Laboratory data

Fe3O4 (magnetite, monoclinic low-temperature phase, 84 K) by measurement -> monoclinic angle β 89.76 °
Pb14.6Sb14.4O0.2S36 (chovanite, monoclinic) by measurement -> monoclinic angle β 106.17 °